Reported measurements

By experiment, one obtains for Tm1.2Mo6S8 (upper end (onset) of transition range, zero pressure) a superconducting temperature of 2.11 K. By experiment, one obtains for Bi2Sr2CaCu2O8 (underdoped) a superconducting temperature of 67 K. By experiment, one obtains for YBa2Cu3O6.92 a superconducting temperature of 91 K. By experiment, one obtains for Th7Fe3 a superconducting temperature of 1.86 K. By experiment, one obtains for LaFeAsO0.85F0.15 (resistive midpoint, nominal composition) a superconducting temperature of 9.6 K. Measurements on Nb (film, 13 nm thick film on sapphire) yield a superconducting temperature of 7.2 K. By experiment, one obtains for YBa2Cu3O7 (film, on RABiTS textured metal substrate) a superconducting temperature of 93 K. Measurements on FeSe yield a superconducting temperature of 8.5 K. By experiment, one obtains for Tl1.1Ba2Ca1.8Cu3O9.7 (Tl-1223) a superconducting temperature of 110 K. Measurements on Hg (solid, zero-disorder value) yield a superconducting temperature of 4.16 K. By experiment, one obtains for LaFePO (P4/nmm, ZrCuSiAs type, undoped) a superconducting temperature of 4 K. Measurements on Bi2Sr2CuO6 (approximate, nominal composition) yield a superconducting temperature of 10 K. Measurements on Be (crystalline state) yield a superconducting temperature of 0.026 K. By experiment, one obtains for Nb3Ge (film, sputter-deposited, nominal composition, Ge-rich surface layer, may contain minor second phase) a superconducting temperature of 21.8 K. Measurements on HoNi2B2C (approximate) yield a superconducting temperature of 8.5 K. Measurements on Y0.8Pr0.2Ba2Cu3O7 (excess oxygen) yield a superconducting temperature of 73 K.